Researchers measured Fe0.942C0.058 (martensite, vs alpha-Fe; Fe without nearest-neighbour C (Fe0 + Fennn), for Fe, 298 K) and found that its isomer shift is -0.01 mm/s.